Reported measurements

## Ni (film, electroplated microspecimen)
Measured results
Young's modulus: 202 GPa